composition, source, refractive index
"Al2O3 (at 300 nm, sapphire)", measured, 1.81
NaCl (at about 1-5 um), measured, 1.54
"(NH4)2Fe(SO4)2(H2O)6 (monoclinic, yellow light, middle principal value)", measured, 1.49
MgF2 (typical value), measured, 1.34
"Ca5(PO4)3F (at 589 nm, apatite, along c)", measured, 1.631
"Pb3(PO4)2 (at 589 nm, hexagonal, along c)", measured, 1.932
"SiO2 (powder, pigment, mean index)", measured, 1.55
"NaClO4 (Cmcm, at 589 nm, orthorhombic (H0_1), least principal value)", measured, 1.459
"Na0.784Ca0.216Al1.216Si2.784O8 (at 589 nm, plagioclase (oligoclase), low-temperature, middle principal value)", measured, 1.5431
"FeWO4 (at 671 nm, ferberite)", measured, 2.4
"CsTiOAsO4 (at 633 nm, middle principal value)", measured, 1.8947
"H2Ca5(AsO4)4(H2O)4 (at 589 nm, sainfeldite, greatest principal value)", measured, 1.616
"K2Ca23Si12O48 (at 589 nm, least principal value)", measured, 1.695
"Na2Ca(CO3)2 (at 589 nm, natrofairchildite, along c)", measured, 1.459
"InSb (F-43m, zincblende, 300 K)", measured, 4.22
"Na12Mg7(SO4)13(H2O)15 (at 589 nm, loweite, along c)", measured, 1.471